composition, source, isomer shift [mm/s]
"ErCl3(H2O)6 (166Er 80.56 keV, against 166Ho in HoAl2 source at about 30 K, for Er, 4.2 K)", lab-measured, 0.3
"FeH3(PO4)2(H2O)2.5 (powder, relative to iron metal, for Fe, 80 K)", lab-measured, 0.49
"CoTeO4 (against 125I/Cu, for Te, 80 K)", lab-measured, -0.74
"Fe2(Fe(CN)6) (high-spin Fe2+ site, relative to Fe metal, for Fe, 77 K)", lab-measured, 1.4
"Ti (relative to alpha-Fe; dilute 57Fe source atoms in this host, sign converted to absorber convention, for Fe, 298 K)", lab-measured, -0.11
"Fe5C2 (powder, χ-carbide, site II, relative to alpha-Fe, in used catalyst, for Fe, 295 K)", lab-measured, 0.36
"SnI4 (relative to beta-Sn, for Sn)", lab-measured, -1
"NpAl2 (237Np, against NpO2(UO2) source, for Np, 78 K)", lab-measured, 5.6